Experimental results

Researchers measured Dy(OH)3 (P63/m) and found that its unit cell is a = 6.286 Å, c = 3.577 Å.
When N2H4 is measured, the unit cell is a = 4.53 Å, b = 5.78 Å, c = 3.56 Å.
Researchers measured HoMn2O5 (298 K) and found that its unit cell is a = 7.33 Å, b = 8.46 Å, c = 5.68 Å.
When Zn (hex) is measured, the unit cell is a = 2.66 Å.